Measured properties

formula	unit cell (measured)
Ni0.592P0.046Sn0.362 (P63/mmc, Ni3Sn2 HT, InNi2 type, annealed at 850 C, composition by EPMA)	a = 4.039 Å, c = 5.167 Å
Fe7Mo6 (R-3m, D8_5 type)	a = 4.75 Å, c = 25.68 Å
TlSr2Ca2Cu3O9 (P4/mmm, tetragonal)	a = 3.809 Å, c = 15.273 Å
SiC (P63mc, carborundum II (B6))	a = 3.101 Å, c = 15.2 Å
BaSO4 (barite)	a = 7.157 Å, b = 8.881 Å, c = 5.454 Å
SmP3O9(H2O)5	a = 13.889 Å, b = 11.496 Å, c = 7.719 Å
Au3SrGe (P4/nmm, P4/nmm superstructure of CeMg2Si2 type, 298 K)	a = 6.264 Å, c = 5.508 Å
CaTiO3 (CaTiO3 type, monoclinic pseudo-cell)	a = 7.638 Å, b = 7.63 Å, c = 7.638 Å
PdTe2 (hexagonal)	a = 4.036 Å, c = 5.128 Å
Bi2Te3 (R-3m, maximum-melting composition, slightly Bi-rich, 293 K)	a = 4.383 Å, c = 30.487 Å
BaSO4 (barite)	a = 8.884 Å, b = 5.458 Å, c = 7.154 Å
K1.6Rb0.4Hg3Ge2S8 (monoclinic)	a = 9.649 Å, b = 8.393 Å, c = 9.72 Å
Cu26Ta2Sn6S32 (polycrystal, cubic, hot-pressed sintered compact)	a = 10.885 Å
Cu0.1Mg0.9TiO3 (R-3, powder, ilmenite)	a = 5.052 Å, c = 13.898 Å
DyAl3(BO3)4 (R32, huntite)	a = 9.3 Å, c = 7.249 Å
Sr8Ga16Ge30 (Pm-3n, type-I clathrate, 298 K)	a = 10.738 Å
Rh0.5Cr0.5 (P63/mmc, ε hcp, annealed at 1200 °C)	a = 2.668 Å, c = 4.249 Å
K0.67TaSe2 (powder, η, alkali content x approximately 2/3)	a = 3.463 Å, c = 17.05 Å
Bi4(Ti0.95Mn0.05)3O12 (ceramic, orthorhombic)	a = 5.436 Å, b = 5.405 Å, c = 32.796 Å
PdF3 (DO12)	c = 14.22 Å
CuInSe2	a = 5.773 Å, c = 11.55 Å
TaCr2 (P63/mmc, C14)	a = 4.925 Å, c = 8.062 Å
AgSbTe2 (composition may be Ag19Sb29Te52, 298 K)	a = 6.078 Å
KLa1.28Bi3.72S8	a = 16.65 Å, b = 4.07 Å, c = 21.59 Å
Eu2Ni8Si3 (P42/nmc)	a = 9.98 Å, c = 7.485 Å
Mn2GeO4 (δ, high-pressure form)	a = 5.26 Å, b = 9.27 Å, c = 2.95 Å
Al2S3 (α)	a = 6.42 Å, c = 17.83 Å
CoPS (pyrite-type derivative, tetragonal, 298 K)	c = 5.43 Å
TmCu4Al (P6/mmm, CaCu5 type)	a = 5.026 Å, c = 4.138 Å
Se (gray (hexagonal))	a = 4.36 Å, c = 4.95 Å
CaCu (β)	a = 19.47 Å, b = 4.271 Å, c = 5.88 Å
Ca4Al6Si6O24CO3 (meionite (scapolite group))	a = 12.174 Å